Reported measurements

By experiment, one obtains for Cs2Pu(NO3)6 (at 589 nm, middle principal value) a refractive index of 1.621.
Measurements on NaAlSiO4 (at 589 nm, nepheline (hexagonal), in the basal plane) yield a refractive index of 1.537.
By experiment, one obtains for Mg5Si6O17(H2O)4 (at 589 nm, spadaite, single listed index) a refractive index of 1.525.
By experiment, one obtains for NH4F (at 589 nm, hexagonal) a refractive index of 1.315.
Measurements on C (Fd-3m, at 514.5 nm, diamond) yield a refractive index of 2.42.
Measurements on Al0.1Ga0.9N (P63mc, film, at 400 nm, wurtzite, in the basal plane) yield a refractive index of 2.5.
By experiment, one obtains for CaAl2Si6O16(H2O)4 (Pc, at 589 nm, yugawaralite, least principal value) a refractive index of 1.492.
Measurements on Mn2SiO3(OH)2(H2O) (Pca21, at 589 nm, nchwaningite, least principal value) yield a refractive index of 1.681.
By experiment, one obtains for ZrO2 (cubic, probably yttria-stabilised) a refractive index of 2.15.
By experiment, one obtains for KCo(NH3)2(NO2)4 (least principal value) a refractive index of 1.708.
Measurements on Al2SiO5 (at 589 nm, sillimanite, mean of principal indices) yield a refractive index of 1.667.
Measurements on Mg3Si2O5(OH)4 (Cm, at 589 nm, antigorite, middle principal value) yield a refractive index of 1.565.
Measurements on CsSc(SO4)2 (P321, at 589 nm, trigonal, anhydrous alum type, in the basal plane) yield a refractive index of 1.56.
By experiment, one obtains for Y3Al5O12 (Ia-3d, at 1000 nm, garnet) a refractive index of 1.8192.
By experiment, one obtains for Cd3As2 (film, at 14500 nm, approximate, crystalline film, degenerate n-type) a refractive index of 6.
Measurements on Sc2O3 (film, at 450 nm, mean of seven laboratories) yield a refractive index of 1.88.
By experiment, one obtains for K2Cu(SO4)2(H2O)6 (at 434 nm, least principal value) a refractive index of 1.4944.
Measurements on Ca(NH2SO3)2(H2O)3 (at 589 nm, greatest principal value) yield a refractive index of 1.512.
By experiment, one obtains for LiNbO3 (at 659 nm, along c) a refractive index of 2.1971.
Measurements on Na2Al2Si3O10(H2O)2 (at 589 nm, natrolite, middle principal value, 298 K) yield a refractive index of 1.482.
By experiment, one obtains for Al2O3 (at 589.6 nm, γ, microcrystalline) a refractive index of 1.7.
Measurements on LiTaO3 (at 633 nm, trigonal 3m, in the basal plane) yield a refractive index of 2.176.
Measurements on ThB2O5 (at 589 nm, least principal value) yield a refractive index of 1.72.
By experiment, one obtains for NH4HF2 (at 589 nm, solid, middle principal value, 298 K) a refractive index of 1.39.
Measurements on Ca(UO2)2(PO4)2(H2O)8 (at 589 nm, autunite, natural mineral, water content may vary, least principal value) yield a refractive index of 1.553.
By experiment, one obtains for SiO2 (at 632 nm, quartz, in the basal plane) a refractive index of 1.54.
Measurements on NaAl3(PO4)2(OH)4 (at 589 nm, brazilianite, least principal value) yield a refractive index of 1.602.
Measurements on Gd2Ge2O7 (at 589 nm, least principal value) yield a refractive index of 1.906.
By experiment, one obtains for BaSi2O5 (Pnma, at 589 nm, sanbornite, middle principal value) a refractive index of 1.617.
Measurements on H2O (P63/mmc, ice Ih, visible light, 253.15 K) yield a refractive index of 1.31.
Measurements on CaSO4 (at 589 nm, anhydrite, mean of principal indices) yield a refractive index of 1.587.
By experiment, one obtains for Fe (at 1000 nm) a refractive index of 3.24.